Values from experiment

Experiments find that Al2O3 (300 K) has an elastic constant C33 of 502 GPa.

Experiments find that PbMg0.24Nb0.48Ti0.28O3 (PMN-28%PT, orthorhombic-type constants, constant electric field) has an elastic constant C33 of 138.8 GPa.

Experiment gives PbMoO4 (wulfenite, 298 K) an elastic constant C33 of 95 GPa.

Experiment gives RbC24 (stage 2, 298 K) an elastic constant C33 of 35.5 GPa.

Experiment gives Ru (hexagonal, 298 K) an elastic constant C33 of 624.2 GPa.

Experiment gives Cd (P63/mmc, hcp, adiabatic, 300 K) an elastic constant C33 of 50.85 GPa.

Experiments find that Sb (298 K) has an elastic constant C33 of 44.6 GPa.

Experiments find that AgGaS2 (I-42d, chalcopyrite) has an elastic constant C33 of 75.8 GPa.

Experiments find that TiB2 (P6/mmm, hexagonal) has an elastic constant C33 of 462 GPa.

Experiment gives UPt3 (hexagonal) an elastic constant C33 of 289.1 GPa.

Experiment gives C (polycrystal, graphite, HOPG) an elastic constant C33 of 35 GPa.

Experiments find that Ag0.3Zn0.7 (hcp) has an elastic constant C33 of 158 GPa.

Experiment gives Zn (hexagonal, 295 K) an elastic constant C33 of 63.47 GPa.

Experiment gives Al2O3 (R-3c, sapphire) an elastic constant C33 of 501.9 GPa.

Experiment gives ZnS (P63mc, wurtzite) an elastic constant C33 of 140.8 GPa.

Experiment gives Ba2Si2TiO8 (fresnoite, constant electric field, 298 K) an elastic constant C33 of 83 GPa.

Experiments find that SiO2 (α-quartz) has an elastic constant C33 of 104.98 GPa.

Experiment gives Gd (300 K) an elastic constant C33 of 71.23 GPa.

Experiment gives Ti (hexagonal, 623 K) an elastic constant C33 of 167.8 GPa.

Experiments find that La3Ga5SiO14 (langasite) has an elastic constant C33 of 245 GPa.

Experiments find that Sn (white tin, 288 K) has an elastic constant C33 of 95.52 GPa.

Experiments find that Be (P63/mmc, hcp, 298 K) has an elastic constant C33 of 336.4 GPa.

Experiment gives NaFe3B3Al6Si6O27(OH)3F (schorl (tourmaline)) an elastic constant C33 of 174 GPa.

Experiment gives BaTiO3 an elastic constant C33 of 165 GPa.